compound & method & melting point [°C] \\
\hline
HNO3(H2O)3 (P212121) & experiment & -18 \\
RbI & experiment & 644 \\
Au (at standard atmospheric pressure) & experiment & 1060 \\
Na5Eu9F32 (congruent) & experiment & 1090 \\
SrTiO3 & experiment & 2000 \\
Mn2V2O7 & experiment & 1020 \\
GeH3I & experiment & -15 \\
Dy2S3 (I-43d, γ, Th3P4-defect structure) & experiment & 1780 \\
Mn3O4 & experiment & 1560 \\
CsTiCl4 & experiment & 781 \\
PCl5 (tetragonal, above the 160 C sublimation point) & experiment & 167 \\
Ta2C (P63/mmc, Fe2N type) & experiment & 3330 \\
TmBr3 & experiment & 955 \\
Ta2O5 (trigonal (rhombohedral) columbite type) & experiment & 1880 \\
NH2OH (orthorhombic) & experiment & 32 \\
Se (trigonal, approximate) & experiment & 217 \\
Cr2Ta (approximate) & experiment & 1980 \\
Li12Si7 (incongruent, peritectic) & experiment & 648 \\
CeMg3 & experiment & 780 \\
(K2S)3K2SO4 & experiment & 759 \\
Tl2SnTe5 (tetragonal, incongruent) & experiment & 286 \\
Nb2Al (incongruent) & experiment & 1870 \\
CuBr & experiment & 480 \\
Pr (β, bcc) & experiment & 931 \\